Measured properties

Ta4ZrC5 (about 91% dense, 298 K) | experimental | shear modulus 178 GPa
Mg2SiO4 (isotropic average, 1200 K) | experimental | shear modulus 69 GPa
Fe (α, bcc) | experimental | shear modulus 85 GPa
Pd (1273 K) | experimental | shear modulus 27 GPa
La0.75Fe3CoSb12 (Im-3, skutterudite, 98% dense, 298 K) | experimental | shear modulus 55 GPa
Fe (polycrystal, electrolytic) | experimental | shear modulus 82 GPa
SiO2 (amorphous, vitreous silica, under 100 ppm water, 473 K) | experimental | shear modulus 32 GPa
Hf (293 K) | experimental | shear modulus 56 GPa
NaF (polycrystal, cubic, 293 K) | experimental | shear modulus 31 GPa
Fe (α, isotropic average from single-crystal constants, 298 K) | experimental | shear modulus 82 GPa
Au (approximate, sample dependent) | experimental | shear modulus 28 GPa
Ti3SiC2 (P63/mmc) | experimental | shear modulus 139 GPa
ZnS (F-43m, zincblende, isotropic polycrystal average) | experimental | shear modulus 36 GPa
CsCl (Pm-3m, polycrystal, CsCl structure, Voigt-Reuss-Hill average of single-crystal constants, 298 K) | experimental | shear modulus 9.9 GPa
Pu (monoclinic) | experimental | shear modulus 43 GPa
Ag | experimental | shear modulus 27 GPa